According to lab measurements, Ba4Si3Se9Br2 (hexagonal, calculated from X-ray cell) has a density of 4.487 g/cm³.
In the laboratory, Pb4(CO3)2(SO4)(OH)2 (susannite, calculated from X-ray cell) shows a density of 6.52 g/cm³.
In the laboratory, NbC (specific gravity relative to water, 298 K) shows a density of 7.8 g/cm³.
According to lab measurements, HfGeTe4 (orthorhombic, 113 K) has a density of 7.35 g/cm³.
According to lab measurements, Fe3O4 (Fd-3m, magnetite, from specific gravity of mineral) has a density of 5.2 g/cm³.
In the laboratory, N2H5ClO4 (solid, 288 K) shows a density of 1.939 g/cm³.
According to lab measurements, Nd3Fe24.5Cr4.5H5.0 (C2/m, powder) has a density of 7.559 g/cm³.
In the laboratory, NaKZrSi3O9(H2O)2 (Pna21, georgechaoite) shows a density of 2.7 g/cm³.
In the laboratory, Bi2O3 (P-421c, β, metastable phase) shows a density of 9.17 g/cm³.
In the laboratory, NpBr3 (298 K) shows a density of 6.65 g/cm³.
In the laboratory, Cr (bcc, marked uncertain, 298 K) shows a density of 7.19 g/cm³.
According to lab measurements, Ir (293 K) has a density of 22.7 g/cm³.
In the laboratory, Sn(HPO4)2(H2O) (α) shows a density of 3.12 g/cm³.
According to lab measurements, CaF2 (given as specific gravity) has a density of 3.18 g/cm³.
In the laboratory, KNdSiS4 (monoclinic, X-ray density) shows a density of 3.211 g/cm³.
According to lab measurements, NaAlSi3O8 (albite, specific gravity of mineral) has a density of 2.62 g/cm³.